Experimental results

When Mg(UO2)2(PO4)2(H2O)8 (P4/mmm, meta-saleeite) is measured, the unit cell is a = 7.22 Å, c = 17.73 Å.
When Y6Fe23 (Fm-3m, Th6Mn23 type) is measured, the unit cell is a = 12.12 Å.